formula, source, Debye temperature [K]
"LuAl2 (Fd-3m, MgCu2 type, from Bloch-Grüneisen fit to resistivity, resistivity)", experimental, 269
Ir (elastic), experimental, 414
Sr (measured at about half the Debye temperature), experimental, 147
Cu, experimental, 340
"Cu3Au (Fm-3m, disordered fcc (A1), calorimetric)", experimental, 269
"Bi2Sr2CaCu2O8 (ceramic, calorimetric)", experimental, 260
Er (from measurements near half the Debye temperature), experimental, 165
"NaCl (derived from measured elastic moduli at T, elastic, 600 K)", experimental, 278
Au (from the -2 moment of the phonon spectrum (Debye-Waller type)), experimental, 164
"Xe (solid, low-temperature limit, approximate)", experimental, 64
"BaSnO3 (ceramic, cubic, elastic)", experimental, 522
"KCl (effective value at T near half the Debye temperature, calorimetric)", experimental, 230
ZnS (α), experimental, 351
"NaI (Fm-3m, NaCl structure, near 0 K, elastic, 0 K)", experimental, 167.5
"La0.1Co4Sb12 (filled skutterudite, nominal filling, 4.9% void occupancy found, calorimetric)", experimental, 280
"Be (high-temperature value, from about a third of theta to theta, resistivity)", experimental, 1240